formula & method & Seebeck coefficient [μV/K] \\
\hline
Cs (223 K) & experiment & -0.1 \\
La2C3 & experiment & 1.1 \\
TlSr2.4Er0.6Cu2O7 (P4/mmm, 1212, 0.22 holes per Cu, 290 K) & experiment & 47 \\
Ni0.96Cr0.04 (electrodeposited interconnected nanowire network, 298 K) & experiment & 15.5 \\
Mn (100 K) & experiment & -2.5 \\
Nb2N & experiment & -4.6 \\
Ga0.5In0.5Sb (polycrystal, 1e+18 carriers per cm³, Te-doped, 300 K) & experiment & -116 \\
V (173 K) & experiment & 1.7 \\
In & experiment & 2.4 \\
Al64Cu20Co15Si1 (decagonal quasicrystal, along periodic axis, along c, 298 K) & experiment & 7.5 \\
Zn0.01Sn0.99Se (polycrystal, 4.5e+18 carriers per cm³, p-type, perpendicular to pressing direction, 873 K) & experiment & 328.5 \\